Reported measurements

Q: What density has been measured for LiAlO2?
A: 2.615 g/cm³.